Reported measurements

Fe4N (face-centre Fe_B site, first of two magnetically inequivalent, for Fe, 298 K) by measurement -> hyperfine field 215.5 kOe